Values from experiment

composition	bond length (experimental) [Å]
TcBr3 (for Tc-Br)	2.489